Bismuth calcium niobate (CaBi2Nb2O9) exhibits a bandgap of 3.46 eV. Ca5(PO4)2(SiO4) is an insulator with a bandgap of 5.16 eV.